Measured properties

As measured, Ni is found to have a saturation magnetisation of 0.638 T.
Ni0.74Fe0.10Co0.16 (298 K) was studied experimentally, and its saturation magnetisation equals 1.27 T.
Fe (0.05% impurities) was studied experimentally, and its saturation magnetisation equals 2.15 T.
Fe (purified iron, 0.05% impurity, hydrogen annealed) was studied experimentally, and its saturation magnetisation equals 2.15 T.
As measured, Mn0.5Zn0.5Fe2O4 is found to have a saturation magnetisation of 0.251 T.
Ni0.8Cu0.2Fe2O4 (ceramic, commercial ferrite, nominal composition, may have minor additions) was studied experimentally, and its saturation magnetisation equals 0.29 T.
As measured, MgFe2O4 (298 K) is found to have a saturation magnetisation of 0.138 T.
As measured, AlMnCu2 (Heusler alloy, highest value, varies with treatment) is found to have a saturation magnetisation of 0.7 T.
As measured, Co70Fe5Si15B10 is found to have a saturation magnetisation of 0.666 T.
As measured, Sm2Fe17N3 (slightly nitrogen-deficient, N3-delta, 453 K) is found to have a saturation magnetisation of 1.36 T.
As measured, Fe80B20 (amorphous, 290 K) is found to have a saturation magnetisation of 1.583 T.
Mg0.95Mn0.19Ni0.3Ti0.3Fe1.26O4 (ceramic, 298 K) was studied experimentally, and its saturation magnetisation equals 0.1132 T.
Ni0.8041Fe0.1557Cr0.0401 was studied experimentally, and its saturation magnetisation equals 0.78 T.
Co (0 K) was studied experimentally, and its saturation magnetisation equals 1.81 T.
BaCo1.2Ti1.2Fe9.6O19 (ceramic, M-type hexaferrite, sintered with 3 wt% Bi2O3 and 0.25 wt% Nb2O5, 5.02% porosity) was studied experimentally, and its saturation magnetisation equals 0.29752 T.
Fe (cubic, 298 K) was studied experimentally, and its saturation magnetisation equals 2.16 T.